composition	vacancy migration energy (lab-measured) [eV]
Al (approximate, near room temperature, 298 K)	0.66
NaF (anion vacancy, for F)	1.5
Si (isolated vacancy, after 1.5 MeV electron irradiation at 40 K, for Si)	0.33
Pt (Fm-3m, fcc)	1.4
AgCl (from crystals doped with divalent cations, for Ag)	0.26
NaCl (extrinsic region, nominally pure crystal, for Na)	0.69
Au (fcc)	0.8
NaCl (from doped material, for Na)	0.63